{"formula": "K2SiF6 (298 K)", "source": "experimental", "formation enthalpy [kJ/mol]": -2956}
{"formula": "ZnTe (F-43m, zincblende (B3), 298 K)", "source": "experimental", "formation enthalpy [kJ/mol]": -120}
{"formula": "BiOCl (tetragonal, 298 K)", "source": "experimental", "formation enthalpy [kJ/mol]": -371.1}
{"formula": "Na2SO4 (thenardite, 298 K)", "source": "experimental", "formation enthalpy [kJ/mol]": -1387.8}